Laboratory data

In the laboratory, Fe (fcc, high-angle) shows a grain-boundary energy of 0.756 J/m².
According to lab measurements, Cu (twin boundary) has a grain-boundary energy of 0.024 J/m².
According to lab measurements, Pt (twin boundary) has a grain-boundary energy of 0.161 J/m².
According to lab measurements, Au (coherent twin boundary) has a grain-boundary energy of 0.015 J/m².
In the laboratory, Ni (Fm-3m, fcc, symmetrical twin boundary) shows a grain-boundary energy of 0.043 J/m².
According to lab measurements, Ag (polycrystal, nonspecial (random) boundaries, 1173 K) has a grain-boundary energy of 0.36 J/m².
In the laboratory, Fe (low-angle boundary, misorientation 5.32 deg) shows a grain-boundary energy of 0.587 J/m².
In the laboratory, Au (fcc, twin boundary) shows a grain-boundary energy of 0.015 J/m².
According to lab measurements, Cu (high-angle boundary, 1198 K) has a grain-boundary energy of 0.625 J/m².
In the laboratory, Cu0.6Au0.4 (high-angle boundary, 1123 K) shows a grain-boundary energy of 0.39 J/m².
In the laboratory, Ag (high-angle boundary, 1223 K) shows a grain-boundary energy of 0.375 J/m².
In the laboratory, Co (fcc, coherent twin boundary, 1627 K) shows a grain-boundary energy of 0.013 J/m².
According to lab measurements, Se (polycrystal, excess enthalpy, nanocrystalline, 8.6 nm grains) has a grain-boundary energy of 0.27 J/m².
In the laboratory, Au (directly observed, 1123 K) shows a grain-boundary energy of 0.37 J/m².
In the laboratory, Cu (1198 K) shows a grain-boundary energy of 0.625 J/m².
In the laboratory, Sn (random high-angle boundary, 496 K) shows a grain-boundary energy of 0.164 J/m².
According to lab measurements, Ni (directly observed, 1523 to 1723 K) has a grain-boundary energy of 0.69 J/m².
According to lab measurements, Ag (random high-angle boundary, 1223 K) has a grain-boundary energy of 0.375 J/m².
In the laboratory, Ag (fcc, high-angle) shows a grain-boundary energy of 0.375 J/m².
In the laboratory, Ag (fcc, coherent twin boundary, 1223 K) shows a grain-boundary energy of 0.008 J/m².
In the laboratory, Cu (copper-copper grain boundary) shows a grain-boundary energy of 0.646 J/m².
In the laboratory, Ni (fcc, high-angle) shows a grain-boundary energy of 0.866 J/m².
According to lab measurements, Al has a grain-boundary energy of 0.324 J/m².
In the laboratory, Al (grain boundary, generally at elevated temperature) shows a grain-boundary energy of 0.325 J/m².
In the laboratory, Cu (coherent twin boundary) shows a grain-boundary energy of 0.024 J/m².
According to lab measurements, Au (high-angle grain boundary) has a grain-boundary energy of 0.378 J/m².
In the laboratory, Ni (high-angle grain boundary) shows a grain-boundary energy of 0.866 J/m².
According to lab measurements, Cu0.9974Sb0.0026 (polycrystal, average high-angle boundary, free energy, 1223 K) has a grain-boundary energy of 0.29 J/m².
According to lab measurements, Ni (fcc, high-angle, 1643 K) has a grain-boundary energy of 0.93 J/m².
According to lab measurements, Ge0.69Sn0.31 (Fd-3m, film, diamond cubic, enthalpic part only, average over grain boundaries, from grain-growth heat) has a grain-boundary energy of 0.113 J/m².
According to lab measurements, Cu0.7Zn0.3 (fcc, high-angle) has a grain-boundary energy of 0.595 J/m².
According to lab measurements, Ag (polycrystal, nonspecial (random) boundaries, 1203 K) has a grain-boundary energy of 0.45 J/m².